Q: What refractive index has been measured for Be(OH)2 (P21, at 589 nm, clinobehoite, greatest principal value)?
A: 1.5.

Q: What refractive index has been measured for SrTiO3 (4.2 to 300 K)?
A: 2.4.

Q: What refractive index has been measured for LiNbO3 (at 600 nm, grown from stoichiometric melt, Li/Nb = 1.000, in the basal plane, 293 K)?
A: 2.3.

Q: What refractive index has been measured for H2O (at 656 nm, hexagonal ice, in the basal plane, 270 K)?
A: 1.3.

Q: What refractive index has been measured for KNbO3 (at 1064 nm, principal axis x = c, greatest principal value)?
A: 2.3.

Task: give the experimental result for Al2SiO4F2 (at 589 nm, topaz, white and blue natural topaz, least principal value).
Answer: refractive index 1.6

Q: What refractive index has been measured for K0.011Na0.473Ca0.516Al1.516Si2.484O8 (at 589 nm, plagioclase, natural, unheated, least principal value)?
A: 1.6.

Q: What refractive index has been measured for Cu (at 600 nm, bulk sample)?
A: 0.15.

Task: give the experimental result for (H3O)2(UO2)2(PO4)2(H2O)6 (P4/nmm, at 589 nm, chernikovite, synthetic, along c).
Answer: refractive index 1.6

Q: What refractive index has been measured for LiNO3 (at 589 nm, in the basal plane)?
A: 1.7.

Task: give the experimental result for BaSO4 (powder, at 589 nm, single value for birefringent pigment powder).
Answer: refractive index 1.6

Q: What refractive index has been measured for SiO2 (at 589 nm, quartz (low, trigonal), in the basal plane)?
A: 1.5.